Q: What Néel temperature has been measured for TbFeO3 (rare-earth sublattice ordering only)?
A: 3.2 K.

Q: What Néel temperature has been measured for Na2MnFeF7 (P3121, trigonal weberite)?
A: 94 K.

Task: give the experimental result for FeS.
Answer: Néel temperature 600 K

Task: give the experimental result for GdAlO3.
Answer: Néel temperature 3.89 K

Task: give the experimental result for HoNiSi2 (Cmcm, CeNiSi2 type).
Answer: Néel temperature 10 K

Task: give the experimental result for PrBa2Cu3O7 (Pr ordering, nonsuperconducting).
Answer: Néel temperature 17 K

Q: What Néel temperature has been measured for GdRh2Si2?
A: 107 K.

Q: What Néel temperature has been measured for Er0.5Ho0.5 (transition to simple helical structure)?
A: 104 K.

Q: What Néel temperature has been measured for Fe2O3 (R-3c, hematite, weakly ferromagnetic between 260 K and this temperature)?
A: 956 K.

Task: give the experimental result for Nd (hexagonal sites order).
Answer: Néel temperature 20 K

Task: give the experimental result for Cr2As.
Answer: Néel temperature 438 K

Task: give the experimental result for Cu3(CO3)2(OH)2 (P21, azurite).
Answer: Néel temperature 1.9 K

Q: What Néel temperature has been measured for GdCoSi2 (Cmcm, CeNiSi2 type)?
A: 7.5 K.

Task: give the experimental result for Gd2Ni2Mg.
Answer: Néel temperature 49 K

Task: give the experimental result for RuSr2GdCu2O8 (Ru sublattice ordering).
Answer: Néel temperature 102 K

Q: What Néel temperature has been measured for TmRh4B4 (approximate)?
A: 0.4 K.

Task: give the experimental result for Nd2CuO4 (I4/mmm, approximate).
Answer: Néel temperature 280 K

Q: What Néel temperature has been measured for LuVO3 (distorted perovskite, V sublattice, onset of weak ferromagnetism)?
A: 105 K.

Q: What Néel temperature has been measured for UNi2Al3?
A: 4.3 K.

Q: What Néel temperature has been measured for FeCl2 (CdCl2 type)?
A: 23.5 K.

Task: give the experimental result for PuGa3 (P63/mmc, hexagonal (DO19)).
Answer: Néel temperature 24 K

Q: What Néel temperature has been measured for VO1.257?
A: 7 K.

Q: What Néel temperature has been measured for NiCl2?
A: 50 K.

Task: give the experimental result for YBa2Cu3O6.05 (approximate).
Answer: Néel temperature 410 K